Laboratory data

Experiments find that ZnS (at 630 nm, hexagonal, 6mm, r13, clamped, magnitude; sign opposite to r33) has a Pockels coefficient of 0.92 pm/V.
Experiments find that ZnS (F-43m, at 546 nm, zincblende, r41, unclamped) has a Pockels coefficient of 2 pm/V.
Experiments find that LiNbO3 (at 1320 nm, r13, unclamped, congruent, 3 mol% Ti doped) has a Pockels coefficient of 9.3 pm/V.
Experiments find that InP (F-43m, at 1208 nm, zincblende, r41, clamped) has a Pockels coefficient of -1.54 pm/V.
Experiments find that Ba3(B3O6)2 (β, r11) has a Pockels coefficient of 2.7 pm/V.
Experiments find that KNbO3 (at 632.8 nm, orthorhombic mm2, r13, clamped) has a Pockels coefficient of 20 pm/V.
Experiments find that Ca2Nb2O7 (at 630 nm, r22, clamped) has a Pockels coefficient of 25.5 pm/V.
Experiments find that GaSe (hexagonal, r22) has a Pockels coefficient of 14.4 pm/V.